Reported measurements

Experiment gives Ti (hexagonal, 298 K) an elastic constant C13 of 69 GPa.